Measured properties

## LiNbO3 (constant electric field)
Experimental results
elastic constant C13: 75.2 GPa

## CaCO3 (R-3c, calcite, 300 K)
Experimental results
elastic constant C13: 54.64 GPa

## BeO (P63mc, B4 (α-ZnS type), 298 K)
Experimental results
elastic constant C13: 88.48 GPa

## Be (hexagonal, 75 K)
Experimental results
elastic constant C13: 11 GPa

## Tb (P63/mmc, α, close-packed hexagonal, 300 K)
Experimental results
elastic constant C13: 21.79 GPa

## TiB2 (P6/mmm, hexagonal)
Experimental results
elastic constant C13: 93 GPa

## KAlSi3O8 (microcline, 298 K)
Experimental results
elastic constant C13: 25.9 GPa

## KY(WO4)2 (dielectric axes frame, X=Nm, Y=Ng, Z=Np)
Experimental results
elastic constant C13: 90.9 GPa

## Dy (P63/mmc, hcp)
Experimental results
elastic constant C13: 21.8 GPa

## CaWO4 (scheelite, 298 K)
Experimental results
elastic constant C13: 41 GPa

## CaCO3 (R-3c, calcite)
Experimental results
elastic constant C13: 51.1 GPa

## Al2O3 (700 K)
Experimental results
elastic constant C13: 107.95 GPa